## Ni0.8Fe0.2 (film, 101.3 nm film on glass)
Lab-measured results
density: 8.5 g/cm³